Laboratory data

In the laboratory, Ti (hexagonal 6/mmm) shows a density of 4500 kg/m³. According to lab measurements, Fe (cubic m3m) has a density of 7870 kg/m³. In the laboratory, ZrI4 (I4, β, tetragonal) shows a density of 4830 kg/m³. According to lab measurements, Mo2B (I4/mcm, CuAl2 type) has a density of 9260 kg/m³. In the laboratory, TiFeH1.95 shows a density of 5470 kg/m³. According to lab measurements, Ni0.51Ti0.49 (polycrystal) has a density of 6500 kg/m³. According to lab measurements, CsCl has a density of 3983 kg/m³. In the laboratory, ZnTe (F-43m, sphalerite) shows a density of 5645 kg/m³.